Values from experiment

As measured, CdS (constant stress, at 10 kHz, along c, 77 K) is found to have a static permittivity of 9.48. As measured, Sr3Ti2O7 (ceramic, at 2.5 GHz) is found to have a static permittivity of 57.9. SiC (RF substrate value) was studied experimentally, and its static permittivity equals 10.8. SnO2 (tetragonal, in the basal plane) was studied experimentally, and its static permittivity equals 14. As measured, Ba4Sm9.333Ti17.1Sn0.9O54 (ceramic, microwave frequency) is found to have a static permittivity of 76. As measured, Hf6Si29O65 (film, approximate, 5 nm film on n+-Si, annealed 450 C in forming gas) is found to have a static permittivity of 11. As measured, TlBr is found to have a static permittivity of 29.9. As measured, SiO2 (amorphous, film, LPCVD from SiH4 + O2 at 450 C, contains H) is found to have a static permittivity of 4.3. Sr0.5Ba0.5Nb2O6 (at 1 MHz, 300 K) was studied experimentally, and its static permittivity equals 380. InP (77 K) was studied experimentally, and its static permittivity equals 11.93. SiC (hexagonal) was studied experimentally, and its static permittivity equals 10.3. LiNbO3 (clamped, from infrared data, along c, 298 K) was studied experimentally, and its static permittivity equals 25.5. InP (cubic -43m, constant stress (free)) was studied experimentally, and its static permittivity equals 12.35. LiTaO3 (trigonal, unclamped, along c) was studied experimentally, and its static permittivity equals 45. As measured, BeO (ceramic, 99.5% beryllia, microwave radome material) is found to have a static permittivity of 6.6. Co(NH4)2(SO4)2(H2O)6 (along c) was studied experimentally, and its static permittivity equals 5.58.